Tl2Sn2S3 (monoclinic) | lab-measured | density 6.5 g/cm³
ThAl(UO2)7O2(PO4)4(OH)5(H2O)15 (althupite, triclinic, X-ray density from measured cell) | lab-measured | density 4 g/cm³
Na82.5Ca33K16.5(Si99Al99O396)(SO4)33(H2O)6 (fantappièite, calculated from X-ray cell, 100 K) | lab-measured | density 2.5 g/cm³
MgB2O(OH)6 (pinnoite) | lab-measured | density 2.3 g/cm³
BeI2 (calculated density) | lab-measured | density 4.4 g/cm³
CaV2O6(H2O)4 (P-1, rossite) | lab-measured | density 2.5 g/cm³
U3O8 (Cmcm, powder, β) | lab-measured | density 8.3 g/cm³
U6O17(H2O)10 (ianthinite, measured specific gravity) | lab-measured | density 5.2 g/cm³
BaFe2O4 (Cmc21, orthorhombic, X-ray density) | lab-measured | density 4.8 g/cm³
Fe3O4 (magnetite (spinel)) | lab-measured | density 5.2 g/cm³
Nb2AlC (211 MAX phase) | lab-measured | density 6.4 g/cm³
Fe16N2 | lab-measured | density 7.5 g/cm³
TiN0.42 (Fm-3m, rock salt) | lab-measured | density 4.9 g/cm³
CaHAsO4(H2O) (orthorhombic) | lab-measured | density 3 g/cm³
Pb (commercial purity, typical value) | lab-measured | density 11 g/cm³
Kr (solid) | lab-measured | density 3.1 g/cm³
HfB (Fm-3m, cubic B1, theoretical, from lattice) | lab-measured | density 13 g/cm³
TaC (cubic, theoretical (fully dense)) | lab-measured | density 14 g/cm³
Rb2S (cubic) | lab-measured | density 2.9 g/cm³
AlF3 | lab-measured | density 3.2 g/cm³
MgSiO3 (amorphous) | lab-measured | density 2.8 g/cm³
WC (ceramic, sintered) | lab-measured | density 16 g/cm³
WS2 (P63/mmc, 2H) | lab-measured | density 7.8 g/cm³
S (β-monoclinic) | lab-measured | density 2 g/cm³
Mg2Ni (P6222, hexagonal, calculated from unit cell) | lab-measured | density 3.4 g/cm³
Cs4Ca(VO3)6(H2O)2 (orthorhombic) | lab-measured | density 3 g/cm³
Bi0.5Na0.5TiO3 | lab-measured | density 6 g/cm³
Pm (isotope 147Pm, 298 K) | lab-measured | density 7.3 g/cm³
SiC (hexagonal) | lab-measured | density 3.1 g/cm³
HAl(UO2)4(AsO4)4(H2O)20 (tetragonal, calculated from X-ray cell) | lab-measured | density 3.2 g/cm³
B6H10 (orthorhombic, solid, below its melting point) | lab-measured | density 0.86 g/cm³
Pu (P21/m, α, 294 K) | lab-measured | density 20 g/cm³